Q: What unit cell has been measured for Th3.6Pu0.4(PO4)4P2O7 (powder)?
A: a = 12.83 Å, b = 10.41 Å, c = 7.05 Å.

Q: What unit cell has been measured for CaMg(CO3)2 (R-3, dolomite)?
A: a = 4.81 Å, c = 16.01 Å.

Task: give the experimental result for Rb6Mo24Se26 (R-3).
Answer: unit cell a = 9.44 Å, c = 51.81 Å

Task: give the experimental result for YCl3 (monoclinic C2/m).
Answer: unit cell a = 6.92 Å, b = 11.94 Å, c = 6.44 Å

Q: What unit cell has been measured for Ho2PbS4 (orthorhombic)?
A: a = 7.91 Å, b = 28.62 Å, c = 12.02 Å.

Task: give the experimental result for In2Cl4 (monoclinic).
Answer: unit cell a = 10.78 Å, b = 17.47 Å, c = 7.34 Å

Q: What unit cell has been measured for Ce (β, hexagonal)?
A: a = 3.68 Å, c = 11.92 Å.

Task: give the experimental result for Ni20Ti3B6 (Fm-3m, Cr23C6 type (tau)).
Answer: unit cell a = 10.58 Å

Task: give the experimental result for Pb10(GeO4)4(SO4)2 (P63/m, apatite).
Answer: unit cell a = 10.06 Å, c = 7.42 Å

Task: give the experimental result for EuCl2 (PbCl2 type).
Answer: unit cell a = 8.96 Å, b = 7.54 Å, c = 4.51 Å

Task: give the experimental result for Ce2Co7B3.
Answer: unit cell a = 5.05 Å, c = 12.97 Å

Q: What unit cell has been measured for BaMnO3 (8H layered hexagonal)?
A: a = 5.67 Å, c = 18.74 Å.

Task: give the experimental result for Cu0.7Mg0.3(OH)1.5Cl0.5 (CdI2 type).
Answer: unit cell a = 3.14 Å, c = 5.8 Å

Q: What unit cell has been measured for Ge0.1Na0.9Sb0.9Te1.9 (cubic, quenched, metastable)?
A: a = 6.3 Å.

Task: give the experimental result for K2SeO4(SbF3)2(H2O).
Answer: unit cell a = 12.37 Å, b = 14.8 Å, c = 5.93 Å

Q: What unit cell has been measured for Zn0.5Fe1.5SnS4 (Fd-3m, spinel)?
A: a = 10.34 Å.

Task: give the experimental result for CaCO3 (vaterite).
Answer: unit cell a = 4.12 Å, c = 8.56 Å

Q: What unit cell has been measured for HgSe (F-43m, zincblende)?
A: a = 6.08 Å.

Q: What unit cell has been measured for Mn(OH)2 (hexagonal)?
A: a = 3.34 Å.

Task: give the experimental result for HgLi2Tl (B2).
Answer: unit cell a = 3.35 Å

Q: What unit cell has been measured for Ti0.867Mn0.133 (Im-3m, bcc (βTi))?
A: a = 3.2 Å.

Task: give the experimental result for Cu2CdSiS4 (low-temperature, orthorhombic).
Answer: unit cell c = 6.25 Å

Q: What unit cell has been measured for (NH4)3Ir(NO2)6 (cubic)?
A: a = 10.73 Å.

Q: What unit cell has been measured for TbFe4As12 (Im-3, polycrystal, filled skutterudite)?
A: a = 8.3 Å.